{"formula": "Cu (at 450 nm)", "source": "measured", "reflectance [%]": 58}
{"formula": "Au ((110) face, at 563.5 nm, electropolished)", "source": "measured", "reflectance [%]": 88}
{"formula": "Ge (at 30000 nm)", "source": "measured", "reflectance [%]": 33}
{"formula": "Al (at 400 nm, polished surface, 293 K)", "source": "measured", "reflectance [%]": 91.5}
{"formula": "PbCO3 (at 22000 nm, cerussite, along a)", "source": "measured", "reflectance [%]": 4.1}
{"formula": "Pt (at 4000 nm)", "source": "measured", "reflectance [%]": 92}
{"formula": "Au (at 619.9 nm, electropolished)", "source": "measured", "reflectance [%]": 95.3}
{"formula": "Ag (film, at 400 nm, fresh film, approximate average)", "source": "measured", "reflectance [%]": 89}